Values from experiment

By experiment, one obtains for GaAs (low temperature, along [100]) a longitudinal speed of sound of 4.8 km/s. By experiment, one obtains for SiO2 (amorphous, fused silica) a longitudinal speed of sound of 5.85 km/s. Measurements on Si (along [100], 293 K) yield a longitudinal speed of sound of 8.43 km/s. By experiment, one obtains for Sn (bulk (plate) velocity) a longitudinal speed of sound of 3.32 km/s. Measurements on Fe3C (298 K) yield a longitudinal speed of sound of 5.89 km/s. Measurements on NaCl (298 K) yield a longitudinal speed of sound of 4.63 km/s. By experiment, one obtains for MgO (298 K) a longitudinal speed of sound of 9.5 km/s. By experiment, one obtains for PbF2 (Fm-3m, fluorite, Hill average of single-crystal constants, 300 K) a longitudinal speed of sound of 3.431 km/s.